The valence and conduction bands of CuLa3GeSe7 are separated by 2.0 eV. UPt4Ge12 is a metal, with no band gap. CuInGeSe4 and ZnEuGeS4 have band gaps of 1.26 and 2.26 eV, respectively.